| composition | activation energy of diffusion [eV], measured |
|---|---|
| Al (for H) | 0.45 |